When LaRh4P8Ge4 (Im-3, powder, filled skutterudite) is measured, the unit cell is a = 8.197 Å. When NOBrF4 (I4/mcm, KBrF4 type) is measured, the unit cell is a = 6.28 Å, c = 10.8 Å.